Values from experiment

compound & method & defect level above the valence band [meV] \\
\hline
Si (shallow acceptor, for Ga) & experiment & 72 \\
CuInSe2 (chalcopyrite, acceptor, for In vacancy) & experiment & 80 \\
GaAs (acceptor, MBE-grown, for Be) & experiment & 29 \\
GaN (acceptor, approximate electrical activation energy, doped p-type, for Ca) & experiment & 170 \\
GaN (P63mc, film, wurtzite, acceptor, approximate, for Cd) & experiment & 550 \\
SiC (F-43m, 3C, acceptor, for Al, 77 K) & experiment & 260 \\
SiC (P63mc, 4H, shallow acceptor, for Al) & experiment & 190 \\
InSb (acceptor, Ag0, weakly bound hole, for Ag, 4.5 K) & experiment & 29.8 \\
Ga0.28In0.72As0.61P0.39 (film, acceptor, for Zn, 1.6 K) & experiment & 32 \\
GaAs (acceptor, Ga site, for Mg) & experiment & 28.4 \\
In0.53Ga0.47As (acceptor, for Mn) & experiment & 53 \\
GaAs (shallow acceptor, for C, 20 K) & experiment & 26.9 \\
Hg0.61Cd0.39Te (acceptor, approximate, Sb-doped p-type, for Sb, 4.2 K) & experiment & 30 \\
SiC (R3m, 15R, acceptor, c-site, for Ga, 4 K) & experiment & 320 \\
SiC (4H, acceptor, cubic site, for Al) & experiment & 201 \\
SiC (acceptor, approximate, for Al) & experiment & 220 \\
ZnSe (acceptor, approximate, for N) & experiment & 90 \\
InP (acceptor, for Cd, 1.8 K) & experiment & 57 \\
GaAs (acceptor, ground state 1S3/2, low temperature, epitaxial layers, for Mg) & experiment & 28.4 \\
Si (deep level, hole trap, for Na) & experiment & 350 \\
GaN (acceptor, for Be) & experiment & 113 \\
GaN (film, acceptor, ionization energy, Ca implanted and annealed, for Ca) & experiment & 169 \\
ZnO (deep acceptor, for Li) & experiment & 800 \\
Ge (shallow acceptor, p-type, for In) & experiment & 11.7 \\